Laboratory data

composition & method & thermal conductivity [W/(m K)] \\
\hline
Yb0.2Y1.8O3 (ceramic, 117 K) & experiment & 9.9 \\
Al2O3 (R-3c, ceramic, α (corundum), ~99% alumina, 293 K) & experiment & 33 \\
Ag (873 K) & experiment & 386 \\
Ag (fcc, 100 K) & experiment & 475 \\